Laboratory data

Mn (β, 1360 K) | measured | linear thermal expansion coefficient 46 10⁻⁶/K
Sc2Mo3O12 (intrinsic (lattice) expansion, axis average) | measured | linear thermal expansion coefficient -1.1 10⁻⁶/K
Nb2AlC | measured | linear thermal expansion coefficient 7.5 10⁻⁶/K
TiC (polycrystal, 1423 K) | measured | linear thermal expansion coefficient 7.1 10⁻⁶/K
Al2O3 (ceramic, 99% alumina, 298 to 573 K) | measured | linear thermal expansion coefficient 6.7 10⁻⁶/K
ZrC (298 to 1273 K) | measured | linear thermal expansion coefficient 6.7 10⁻⁶/K
SiC (CVD material) | measured | linear thermal expansion coefficient 3.5 10⁻⁶/K
GeO2 (P42/mnm, rutile, in the basal plane, 298 K) | measured | linear thermal expansion coefficient 6.1 10⁻⁶/K